In the laboratory, TiO2 (effective work function, 2000 K) shows a work function of 4.7 eV.

In the laboratory, W ((120) face, clean substrate before CO adsorption) shows a work function of 4.5 eV.

According to lab measurements, Ca (fcc) has a work function of 2.7 eV.

In the laboratory, Cu (polycrystal, fcc) shows a work function of 4.6 eV.

In the laboratory, Cu (film, pure film before Ni addition) shows a work function of 4.6 eV.

According to lab measurements, Ag (film, evaporated in ultra-high vacuum) has a work function of 4.4 eV.

In the laboratory, Pt (film, clean film prepared in ultrahigh vacuum) shows a work function of 5.6 eV.

According to lab measurements, S has a work function of 5.4 eV.

According to lab measurements, Dy2O3 (effective work function at T, 1850 K) has a work function of 3 eV.

According to lab measurements, Sb (mean of literature values, surface cleanliness less certain) has a work function of 4.6 eV.

In the laboratory, CrB2 (extrapolated to 0 K from linear high-temperature dependence) shows a work function of 3.2 eV.

In the laboratory, RuO2 shows a work function of 5 eV.

In the laboratory, Fe2O3 ((0001) face, α, polished and annealed) shows a work function of 5.4 eV.

According to lab measurements, Nd2O3 (film, coating on metal, extrapolated to 0 K from linear high-temperature fit) has a work function of 2.3 eV.

According to lab measurements, NiSi has a work function of 4.8 eV.

According to lab measurements, Ta (Im-3m, bcc, average apparent electron work function) has a work function of 4.1 eV.

According to lab measurements, Au (film, standard reference value used for calibration) has a work function of 5.1 eV.

In the laboratory, Ba (zero-temperature intercept of linear fit in T) shows a work function of 2.3 eV.

In the laboratory, Y2O3 shows a work function of 2.4 eV.

In the laboratory, W (thermionic emitter) shows a work function of 4.5 eV.

According to lab measurements, Sr (Fm-3m, fcc) has a work function of 2.6 eV.

In the laboratory, Al2O3 shows a work function of 4.8 eV.

According to lab measurements, SrTiO3 (Nb-doped, n-type substrate) has a work function of 4.1 eV.

According to lab measurements, V2O5 has a work function of 6.8 eV.